Measured properties

By experiment, one obtains for Al2O3 (for Al) an activation energy of diffusion of 375 kJ/mol.

By experiment, one obtains for Ca0.99Mg0.99Fe0.02Si2O6 (diopside, for Sr, along c, 1373 to 1573 K) an activation energy of diffusion of 406 kJ/mol.